Experimental results

compound & method & thermal conductivity [W/(cm K)] \\
\hline
C (Fd-3m, diamond, type IIa, isotopically purified 12C, averaged literature data, 150 K) & experiment & 184 \\
Hg (solid, 194 K) & experiment & 0.345 \\
C (graphite, pyrolytic, typical value, along c, 1000 K) & experiment & 0.025 \\
Zr0.838Y0.162O1.919 (ceramic, second similar specimen, corrected to zero porosity, 477.6 K) & experiment & 0.0152 \\
Sn (at least 99.9% pure, 14 K) & experiment & 7.6 \\
InP (F-43m, zincblende, 298 K) & experiment & 0.93 \\
Nb (76 K) & experiment & 0.471 \\
C (graphite, pyrolytic graphite, along c) & experiment & 0.03 \\
Y3Al5O12 (300 K) & experiment & 0.13 \\
Ni (1000 K) & experiment & 0.718 \\
Pt (273 K) & experiment & 0.71 \\
Tm (along b, 298 K) & experiment & 0.14 \\